compound	linear thermal expansion coefficient (experimental) [10⁻⁶/K]
KH2PO4 (along c)	42.1
H2O (ice, 263 K)	52
ZrO2 (monoclinic, mean over a temperature range)	7
Ni (10 K)	0.05
Al2SiO5 (sillimanite, along c, 298 K)	4.2
CsCl (Pm-3m, CsCl structure, 200 K)	43
Ge (300 K)	5.81
PtSe2 (P-3m1, powder, Cd(OH)2 type, along a, 293 to 1219 K)	5.7
SmBaCo2O5 (double perovskite, oxygen content 5+delta)	16
Al2O3 (polycrystal, α, grain size 5 um)	4.9
Pr (850 K)	7.8
C (graphite, natural graphite, mean over range, along c, 288 to 1073 K)	23.8